Laboratory data

compound & method & linear thermal expansion coefficient [10⁻⁶/K] \\
\hline
Lu2Fe14B (P42/mnm, mean linear, from Curie temperature to 1000 K) & experiment & 15.6 \\
Tb (hcp) & experiment & 10.3 \\
Al2O3 (ceramic, 99.5% Al2O3 ceramic, 298 to 573 K) & experiment & 6.8 \\
Nb (sealing metal) & experiment & 7.8 \\